Experimental results

Researchers measured Ni (chemical diffusion, 0-9 at.% Mo, for Mo, 1273 to 1573 K) and found that its diffusion prefactor D0 is 0.853 cm²/s.
When Co (for Co, 1373 to 1673 K) is measured, the diffusion prefactor D0 is 0.5 cm²/s.
Researchers measured Si (for Fe, 573 to 1473 K) and found that its diffusion prefactor D0 is 0.0013 cm²/s.
When Cu (fcc, for Cu, 971 to 1334 K) is measured, the diffusion prefactor D0 is 0.78 cm²/s.
When V (for H, 143 to 573 K) is measured, the diffusion prefactor D0 is 0.00031 cm²/s.
Researchers measured Mg (P63/mmc, hcp (A3), for Mg, 733 to 893 K) and found that its diffusion prefactor D0 is 1.01 cm²/s.
Researchers measured Si3N4 (amorphous, for N) and found that its diffusion prefactor D0 is 1e-05 cm²/s.
When Ge (for Fe, 973 to 1173 K) is measured, the diffusion prefactor D0 is 0.13 cm²/s.
Researchers measured Al (0-10 at% Ag, for Ag, 673 to 873 K) and found that its diffusion prefactor D0 is 0.39 cm²/s.
Researchers measured Ni (fcc, for T, 125 to 160 K) and found that its diffusion prefactor D0 is 0.0017 cm²/s.
Researchers measured Si (intrinsic, singly negative vacancy term, for Sb) and found that its diffusion prefactor D0 is 15 cm²/s.
Researchers measured Ge (for Ge) and found that its diffusion prefactor D0 is 87 cm²/s.
When Mg (P63/mmc, hcp, self-diffusion, for Mg, along c) is measured, the diffusion prefactor D0 is 1 cm²/s.
When AgBr (for Ag) is measured, the diffusion prefactor D0 is 57 cm²/s.
Researchers measured InSb (for Cd) and found that its diffusion prefactor D0 is 1e-05 cm²/s.
Researchers measured Ni0.486Al0.514 (β, for In, 1273 to 1673 K) and found that its diffusion prefactor D0 is 0.00129 cm²/s.
When Pb (2.0 at% Sn alloy, for Sn, 518 to 558 K) is measured, the diffusion prefactor D0 is 4 cm²/s.
When Mo0.23Ni0.77 (polycrystal, for Mo, 1373 to 1573 K) is measured, the diffusion prefactor D0 is 0.2 cm²/s.
When CdTe (for Se, 973 to 1273 K) is measured, the diffusion prefactor D0 is 0.00017 cm²/s.
When Cd (P63/mmc, hcp, for Cd, along c) is measured, the diffusion prefactor D0 is 0.05 cm²/s.
When Cu0.899Zn0.101 (polycrystal, for Zn, 1022 to 1252 K) is measured, the diffusion prefactor D0 is 0.64 cm²/s.
Researchers measured Ti0.7U0.3 (γ, chemical interdiffusion, for Ti-U, 1223 to 1348 K) and found that its diffusion prefactor D0 is 0.0026 cm²/s.
When Si (for B, 1323 to 1623 K) is measured, the diffusion prefactor D0 is 16 cm²/s.
When Ta (for N, 463 to 623 K) is measured, the diffusion prefactor D0 is 0.0056 cm²/s.
Researchers measured Ni (for Mg, 1400 to 1600 K) and found that its diffusion prefactor D0 is 0.44 cm²/s.
Researchers measured Na (polycrystal, for Sn, 316 to 363 K) and found that its diffusion prefactor D0 is 0.54 cm²/s.
When Fe (Fm-3m, γ, for Fe) is measured, the diffusion prefactor D0 is 0.58 cm²/s.
Researchers measured Fe (γ, fcc, for Fe, 1444 to 1634 K) and found that its diffusion prefactor D0 is 0.49 cm²/s.
When NbC (reactive diffusion forming the carbide, for C, 1973 to 2573 K) is measured, the diffusion prefactor D0 is 7.6 cm²/s.
Researchers measured Cu (host contains 4 percent Al, for Al) and found that its diffusion prefactor D0 is 0.0634 cm²/s.
Researchers measured Fe (Im-3m, α, line through highest measured values, data widely scattered, for H) and found that its diffusion prefactor D0 is 0.0004 cm²/s.
When Ge (above 750 C, for Cu) is measured, the diffusion prefactor D0 is 0.0002 cm²/s.